Measured properties

Experiment gives KNiCrF6 (tetragonal tungsten bronze type, high-pressure phase) a unit cell of a = 12.41 Å, c = 3.89 Å.
Experiment gives Rh0.653Ru0.347 (α, annealed at 950 °C, coexisting with ε) a unit cell of a = 3.81 Å.